{"formula": "Cr1.996Fe0.004O3 (R-3c, corundum, for Fe, 195 K)", "source": "experimental", "hyperfine field [kOe]": 284}
{"formula": "FeB (Pnma, FeB type, for Fe)", "source": "experimental", "hyperfine field [kOe]": 110}
{"formula": "Y3Fe5O12 (Ia-3d, powder, garnet, tetrahedral 24d site, for Fe, 298 K)", "source": "experimental", "hyperfine field [kOe]": 394}
{"formula": "Fe3NiN (face-centred B site, for Fe)", "source": "experimental", "hyperfine field [kOe]": 205}
{"formula": "Fe3O4 (magnetite, octahedral B site, above Verwey transition, approximate, for Fe)", "source": "experimental", "hyperfine field [kOe]": 470}
{"formula": "La0.6Sr0.4FeO3 (R-3c, rhombohedral, Fe3+ sextet 1, N2-quenched, oxygen vacancy 0.023, for Fe, 130 K)", "source": "experimental", "hyperfine field [kOe]": 517}
{"formula": "V2O3 (polycrystal, 57Fe-doped sample, for Fe, 77 K)", "source": "experimental", "hyperfine field [kOe]": 387}
{"formula": "Fe3(PO4)2(OH)3(H2O)5 (ferristrunzite, Fe3+ at Fe(1) or Fe(2) site, component S1, most probable field, for Fe, 4.2 K)", "source": "experimental", "hyperfine field [kOe]": 487}
{"formula": "CuCr2Se4 (Fd-3m, spinel, extrapolated to 0 K, for Cr, 0 K)", "source": "experimental", "hyperfine field [kOe]": 161}
{"formula": "EuAl4 (for Eu, 1.8 K)", "source": "experimental", "hyperfine field [kOe]": 290}
{"formula": "Fe1.4Mn1.6Si ((A,C) site, for Mn)", "source": "experimental", "hyperfine field [kOe]": 21}
{"formula": "FeCl3 (for Fe, 4.2 K)", "source": "experimental", "hyperfine field [kOe]": 445}